Band gap
- UPd2In: 0 eV
- PdTh2: 0 eV